Laboratory data

composition	cohesive energy (lab-measured) [kcal/mol]
Mn (α, heat of sublimation at 25 C, 298 K)	69
Hf (enthalpy of sublimation)	145